{"formula": "HfC (melting or dissociation, not distinguished)", "source": "measured", "melting point [°C]": 3890}